Laboratory data

- AgI (approximate): band gap (measured) 2.9 eV
- GaN (direct, 298 K): band gap (measured) 3.3 eV
- CdGa2Se4 (direct, E perpendicular to c, absorption and thermoreflectance, 300 K): band gap (measured) 2.57 eV
- CdTe (F-43m, zincblende, direct, 300 K): band gap (measured) 1.45 eV
- GaSb (extrapolated to 0 K, 0 K): band gap (measured) 0.81 eV
- Bi2S3 (Pnma, orthorhombic): band gap (measured) 1.3 eV
- SiC (P63mc, 2H, indirect, exciton gap): band gap (measured) 3.33 eV
- Y2O3 (direct, approximate value): band gap (measured) 6.0 eV
- Pb9As4S15 (gratonite): band gap (measured) 1.6 eV
- Cu3YTe3 (P-3, trigonal, thermal gap from conductivity, conductivity): band gap (measured) 0.72 eV
- U3Ni3Sb4 (I-43d, polycrystal, Y3Au3Sb4 type, thermal gap from exp(Eg/2kT) above about 230 K, resistivity and Hall effect): band gap (measured) 0.27 eV
- CuSnCrS4 (cubic): band gap (measured) 0.9 eV